Experimental results

- Gd (P63/mmc, hcp): work function (lab-measured) 3.1 eV